Measured properties

compound	defect level below the conduction band (lab-measured) [meV]
GaAs (donor, Ga site, for Ge)	5.9